Experimental results

Si (from tabulated Cp(T) polynomial fit, 298 K) by measurement -> heat capacity 20.451 J/(mol K)